Values from experiment

Q: What bond length has been measured for Mo6Br12(H2O)2 (I4/m, tetragonal, for Mo-Mo)?
A: 2.64 Å.

Q: What bond length has been measured for La0.7Sr0.3Mn0.9Zn0.1O3 (for Mn-O, 298 K)?
A: 1.9538 Å.

Q: What bond length has been measured for Mn3SnC (cubic, longer bonds, 0.33 of distribution, for Mn-C, 298 K)?
A: 2.032 Å.

Task: give the experimental result for PtAs2 (Pa-3, sperrylite, pyrite type, for Pt-As).
Answer: bond length 2.47 Å

Q: What bond length has been measured for BaCl2(H2O)2 (water molecule 2, H-bond O...Cl 3.238 A, for O-H)?
A: 0.953 Å.

Task: give the experimental result for Ca2P2O7 (P41, β, mean over nine-coordinated metal site, metastable phase, for Ca-O, 298 K).
Answer: bond length 2.57 Å

Task: give the experimental result for GaP (four-coordinate Ga, for Ga-P).
Answer: bond length 2.36 Å

Q: What bond length has been measured for (Ti0.9V0.1)2O3 (R-3c, corundum type, mean metal-metal (Ti,V) distance across shared octahedral face, for Ti-Ti)?
A: 2.658 Å.

Task: give the experimental result for EuB6 (Pm-3m, CaB6 type, for Eu-B).
Answer: bond length 3.078 Å

Task: give the experimental result for CuInSe2 (I-42d, powder, chalcopyrite, slightly In-rich, for Cu-Se, 300 K).
Answer: bond length 2.433 Å

Q: What bond length has been measured for Rh (Fm-3m, fcc, for Rh-Rh, 293 K)?
A: 2.689 Å.

Task: give the experimental result for K2Pt(CN)4Br0.3(H2O)3 (spacing along Pt chain, for Pt-Pt, along c).
Answer: bond length 2.89 Å